Values from experiment

[measured] Ge (293 K): density = 5.32 g/cm³
[measured] Ti2B5: density = 4.627 g/cm³
[measured] Cu(NO3)2(H2O)6 (orthorhombic): density = 2.074 g/cm³
[measured] LiF (cubic, 298 K): density = 2.64 g/cm³
[measured] Er3Ge1.382S7 (hexagonal): density = 5.838 g/cm³
[measured] SrSO4 (celestine): density = 3.97 g/cm³
[measured] GdSi2 (α): density = 6.43 g/cm³
[measured] Er (P63/mmc, hcp): density = 9.07 g/cm³
[measured] FeS (P-62c, troilite, given as specific gravity): density = 4.85 g/cm³
[measured] ZnSO4(H2O)6: density = 2.07 g/cm³
[measured] LaF3: density = 6 g/cm³
[measured] Ca3AlSb3 (theoretical density from unit cell): density = 4.14 g/cm³
[measured] CuCo2S4 (Fd-3m, carrollite): density = 4.83 g/cm³
[measured] SnI2 (C2/m): density = 5.285 g/cm³
[measured] Fe (polycrystal, hot-rolled ingot iron): density = 7.86 g/cm³
[measured] SN (polythiazyl (SN)x): density = 2.3 g/cm³
[measured] N2 (cubic): density = 1.03 g/cm³
[measured] Mn (complex cubic, 293 K): density = 7.43 g/cm³
[measured] Sm (rhombohedral, 298 K): density = 7.52 g/cm³
[measured] TlBr (700 K): density = 6.9552 g/cm³
[measured] Si (293 K): density = 2.33 g/cm³
[measured] CaCO3 (Pnma, aragonite, printed as specific gravity): density = 2.94 g/cm³
[measured] EuSe (Fm-3m, cubic): density = 6.455 g/cm³
[measured] LuBr3: density = 5.17 g/cm³
[measured] KAlSi3O8 (orthoclase): density = 2.55 g/cm³
[measured] AgNO3 (specific gravity relative to water): density = 4.355 g/cm³
[measured] Li: density = 0.53 g/cm³
[measured] Mg (cast): density = 1.74 g/cm³
[measured] SiO2 (amorphous, transparent silica glass, 300 K): density = 2.22 g/cm³
[measured] MnUO4 (Imma, directly measured, about 2% below X-ray density): density = 7.38 g/cm³
[measured] Be (polycrystal, mirror-grade, indicative value, 298 K): density = 1.85 g/cm³
[measured] NiAs (hexagonal, 298 K): density = 7.77 g/cm³